Values from experiment

compound, source, refractive index
"LiNb0.03Ta0.97O3 (at 1060 nm, along c, 293 K)", measured, 2.1413
"KCl (Fm-3m, at 410.185 nm, rock-salt)", measured, 1.5091